Measured properties

By experiment, one obtains for Bi6Tl3 a superconducting temperature of 6.5 K.
By experiment, one obtains for Sr2RuO4 (perovskite) a superconducting temperature of 1.4 K.
Measurements on Pd17Se15 (Pm-3m, polycrystal, palladseite) yield a superconducting temperature of 2.2 K.
Measurements on RuSr2Gd1.5Ce0.5Cu2O10 (ceramic, intragranular transition, zero field, oxygen-deficient (O10-delta), annealed in 62 atm oxygen) yield a superconducting temperature of 37.5 K.
Measurements on Tl2Ba2Ca2Cu3O10 (zero-resistance value) yield a superconducting temperature of 125 K.
By experiment, one obtains for SrTiO3 (perovskite, oxygen-deficient SrTiO3-δ) a superconducting temperature of 0.55 K.
By experiment, one obtains for ErRh4B4 (approximate, reentrant superconductor) a superconducting temperature of 8.7 K.
Measurements on Nb3Rh0.7Pt0.3 (Pm-3n, Cr3Si type) yield a superconducting temperature of 5.1 K.
Measurements on Pr1.85Ce0.15CuO4 (T', approximate onset, optimally doped, slightly oxygen-deficient) yield a superconducting temperature of 25 K.
By experiment, one obtains for Ba2YCu3O7 (film, approximate, a- or b-oriented film on Ba2PrCu3O7 template layer) a superconducting temperature of 80 K.
Measurements on Tc (P63/mmc, hcp) yield a superconducting temperature of 7.78 K.
By experiment, one obtains for Nb a superconducting temperature of 9.3 K.
Measurements on Ti24Hf6Nb70 yield a superconducting temperature of 9.8 K.
Measurements on CaPd2As2 (I4/mmm, ThCr2Si2 type, collapsed tetragonal) yield a superconducting temperature of 1.27 K.
By experiment, one obtains for BaBi0.2O3Pb0.8 a superconducting temperature of 13.2 K.
Measurements on Nb0.75Zr0.25 (bcc β, quenched cast alloy) yield a superconducting temperature of 11 K.